Experimental results

V (Im-3m, bcc, 293 K) was studied experimentally, and its linear thermal expansion coefficient equals 8.84 10⁻⁶/K.
MgAl2O4 (Fd-3m, spinel) was studied experimentally, and its linear thermal expansion coefficient equals 7.8 10⁻⁶/K.
As measured, Cu (573 K) is found to have a linear thermal expansion coefficient of 17.5 10⁻⁶/K.
UO2 (Fm-3m, fluorite, 293 to 1273 K) was studied experimentally, and its linear thermal expansion coefficient equals 10 10⁻⁶/K.
As measured, Li (bcc, 298 K) is found to have a linear thermal expansion coefficient of 45 10⁻⁶/K.
SiC (ceramic, commercial dense grade Hexaloy SA, 293 to 973 K) was studied experimentally, and its linear thermal expansion coefficient equals 4.02 10⁻⁶/K.
BeAl2O4 (alexandrite, Cr-doped (alexandrite), along b, 300 K) was studied experimentally, and its linear thermal expansion coefficient equals 6 10⁻⁶/K.
As measured, Al (fcc, 99.996% purity, 373 to 573 K) is found to have a linear thermal expansion coefficient of 25.45 10⁻⁶/K.
As measured, Ni0.78Cr0.22 (nominal 20% Cr, taken as weight percent, 298 K) is found to have a linear thermal expansion coefficient of 14 10⁻⁶/K.
AgInSe2 (I-42d, powder, chalcopyrite, along c, 751 K) was studied experimentally, and its linear thermal expansion coefficient equals -2.96 10⁻⁶/K.
Zn (along c, 273 to 373 K) was studied experimentally, and its linear thermal expansion coefficient equals 61.5 10⁻⁶/K.
As measured, Cu (oxygen-free, UNS C10100, 293 to 573 K) is found to have a linear thermal expansion coefficient of 17.7 10⁻⁶/K.
As measured, TiAl (polycrystal, γ, 300 K) is found to have a linear thermal expansion coefficient of 11 10⁻⁶/K.
As measured, LiB3O5 (smoothed by quadratic fit in temperature, along c, 973 K) is found to have a linear thermal expansion coefficient of -10.6 10⁻⁶/K.
As measured, Sn (white, 100 K) is found to have a linear thermal expansion coefficient of 16.2 10⁻⁶/K.
As measured, Al2O3 (filament) is found to have a linear thermal expansion coefficient of 8 10⁻⁶/K.
As measured, Pd (fcc, 273 K) is found to have a linear thermal expansion coefficient of 11.67 10⁻⁶/K.
As measured, Al (288 to 343 K) is found to have a linear thermal expansion coefficient of 23.29 10⁻⁶/K.
As measured, Bi (500 K) is found to have a linear thermal expansion coefficient of 13.5 10⁻⁶/K.
As measured, MgAl2O4 (293 K) is found to have a linear thermal expansion coefficient of 7 10⁻⁶/K.
CdPt(CN)6 (powder, Prussian Blue analogue, 100 to 400 K) was studied experimentally, and its linear thermal expansion coefficient equals -10.02 10⁻⁶/K.
CaFeSi2O6 (hedenbergite, d100 spacing, along a*, 297 to 1273 K) was studied experimentally, and its linear thermal expansion coefficient equals 4.8 10⁻⁶/K.
Cu (373 K) was studied experimentally, and its linear thermal expansion coefficient equals 16.6 10⁻⁶/K.
As measured, Al2O3 (ceramic, typical value) is found to have a linear thermal expansion coefficient of 8.1 10⁻⁶/K.
As measured, Be (polycrystal, commercial purity, 98-99% Be, consolidated powder, 298 K) is found to have a linear thermal expansion coefficient of 11.4 10⁻⁶/K.
As measured, RuO2 (P42/mnm, rutile, in the basal plane, 298 K) is found to have a linear thermal expansion coefficient of 6.9 10⁻⁶/K.
CaMgSi2O6 (diopside, along c, 297 to 1273 K) was studied experimentally, and its linear thermal expansion coefficient equals 6.5 10⁻⁶/K.
As measured, Ni72Al24Cr4 (1273 to 1473 K) is found to have a linear thermal expansion coefficient of 24.1 10⁻⁶/K.
As measured, Fe (soft iron, 273 to 373 K) is found to have a linear thermal expansion coefficient of 11 10⁻⁶/K.
Ni (99.4% Ni, 298 to 373 K) was studied experimentally, and its linear thermal expansion coefficient equals 13.3 10⁻⁶/K.
As measured, Cd (P63/mmc, hcp, along c, 293 K) is found to have a linear thermal expansion coefficient of 54 10⁻⁶/K.
As measured, Al2O3 (ceramic, 99% Al2O3) is found to have a linear thermal expansion coefficient of 7.4 10⁻⁶/K.